When LiK(PO3)2 (α) is measured, the unit cell is a = 13.74 Å, b = 13.776 Å, c = 11.832 Å. Researchers measured PdIn1.26Sb0.74 (τ1, tetragonal) and found that its unit cell is a = 6.435 Å, c = 24.364 Å. Researchers measured Sr3Tm(PO4)3 (I-43d, powder, eulytite) and found that its unit cell is a = 10.091 Å. Researchers measured InP (F-43m, zincblende, 77 K) and found that its unit cell is a = 5.868 Å.